Values from experiment

CrN (Fm-3m, rock-salt) by measurement -> cohesive energy 5.15 eV per atom
Si (experimental) by measurement -> cohesive energy 4.63 eV per atom